## Ca0.591Na0.409Mg0.591Al0.409Si2O6 (omphacite, hydrous, about 710 ppm water)
Measured results
elastic constant C35: 34.7 GPa

## CaFeSi2O6 (hedenbergite, 298 K)
Measured results
elastic constant C35: 26 GPa